Measured properties

composition & method & Néel temperature [K] \\
\hline
TbCu6Al6 (I4/mmm, ThMn12 type) & experiment & 33.4 \\
TbMn2O5 (Tb sublattice ordering) & experiment & 10 \\
SrFeO3 (helical antiferromagnet) & experiment & 134 \\
CeMg & experiment & 19.5 \\
BaFeO4 (approximate, broad inflection) & experiment & 10 \\
Dy (approximate, to helical antiferromagnetic structure) & experiment & 180 \\
ErP (Fm-3m, film, NaCl type, 11 nm epitaxial layer on GaInP) & experiment & 3.5 \\
Cr0.808Co0.226Sb & experiment & 660 \\
CoCl2(H2O)2 & experiment & 18 \\
EuSe (also ferromagnetic order listed at 2.8 K) & experiment & 4.6 \\
GdAl & experiment & 42 \\
MnMoO4 & experiment & 13 \\